Measured properties

Experiments find that NiO (at theoretical density, 1273 K) has a thermal conductivity of 4.48 W/(m K). Experiments find that CsCl (Pm-3m, CsCl structure, 298 K) has a thermal conductivity of 0.95 W/(m K). Experiments find that Fe (811 K) has a thermal conductivity of 41.5 W/(m K). Experiment gives C (polycrystal, graphite, pyrolytic graphite, highly oriented, processed below 2500 C, in the basal plane, 533 K) a thermal conductivity of 346 W/(m K). Experiments find that B4C (ceramic, mean) has a thermal conductivity of 27.7 W/(m K). Experiments find that TiN has a thermal conductivity of 18 W/(m K). Experiment gives CaCO3 (R-3c, calcite, in the basal plane, 373 K) a thermal conductivity of 2.72 W/(m K). Experiment gives YBa2Cu3O7 (melt-textured, along c, 295 K) a thermal conductivity of 2.8 W/(m K).